compound & method & hole mobility [cm²/(V s)] \\
\hline
C (Fd-3m, film, 3e+18 carriers per cm³, diamond, B-doped polycrystalline CVD film, Hall) & experiment & 0.6 \\
GaAs (2.4e+16 carriers per cm³, p-type, compensated, neutron-transmutation doped, annealed 830 C, Hall, 298 K) & experiment & 341 \\
GaN & experiment & 50 \\
Cd3As2 (α) & experiment & 430 \\
PbS (300 K) & experiment & 650 \\
GaN (film, 3.9e+17 carriers per cm³, p-type, Mg-doped, MBE-grown, before annealing, Hall, 300 K) & experiment & 5.2 \\
PbS (cubic) & experiment & 350 \\
ZnSiAs2 (I-42d, 4.3e+17 carriers per cm³, p-type, 2% Se, Hall, 298 K) & experiment & 20 \\
ZnO (film, 4e+18 carriers per cm³, p-type, As-doped, sputtered) & experiment & 4 \\
AlAs0.08Sb0.92 (film, 1.2e+18 carriers per cm³, p-type, Be-doped, MBE, Hall, 300 K) & experiment & 130 \\
ZnTe (291 K) & experiment & 50 \\
ZnTe (film, 5.1e+18 carriers per cm³, zincblende, polycrystalline, 2 at.% Cu, annealed 350 C, Hall, 298 K) & experiment & 8.6 \\
C (Fd-3m, film, diamond, B-doped layer on highly oriented diamond film on Si, Hall, 298 K) & experiment & 165 \\
AlSb (F-43m, zincblende, approximate) & experiment & 400 \\
Cu2O (specimen 2, in the dark, product of Hall constant and conductivity, Hall) & experiment & 145 \\
Al0.3Ga0.7As (majority carrier, 298 K) & experiment & 130 \\
GdB66 (Fm-3c, 1.5e+15 carriers per cm³, YB66 type, Hall, 300 K) & experiment & 15 \\
Si (1e+16 carriers per cm³, p-type, bulk silicon, Hall) & experiment & 350 \\
CuInSe2 (chalcopyrite, highest reported value, 298 K) & experiment & 60 \\
InP (4.3e+18 carriers per cm³, p-type, Zn-doped, 300 K) & experiment & 54.3 \\
CdS (film, 1.1e+17 carriers per cm³, p-type, Li-doped, 11 mole % Li in target, granular film, Hall, 298 K) & experiment & 9.79 \\
PbTe (1.7e+19 carriers per cm³, p-type, carrier density from 77 K Hall coefficient, Hall, 77 K) & experiment & 6250 \\
CdS (high purity, 300 K) & experiment & 15 \\
CoO (nonstoichiometric, undoped, drift, 1623 K) & experiment & 0.4 \\
SiC (P63mc, 1e+16 carriers per cm³, 4H, p-type, carriers is acceptor density, 300 K) & experiment & 115 \\
Hg0.6Cd0.4Te (p-type, 300 K) & experiment & 100 \\
PbS (300 K) & experiment & 800 \\
InP (film, p-type layer grown from Pr-treated melt, Hall, 130 K) & experiment & 848 \\
GaSb (film, undoped, MOVPE layer on GaAs substrate, Hall, 295 K) & experiment & 610 \\
ZnSiAs2 (1e+14 carriers per cm³, 298 K) & experiment & 45 \\
InSb (F-43m, zincblende) & experiment & 780 \\
NaCo2O4 (approximate, 300 K) & experiment & 13 \\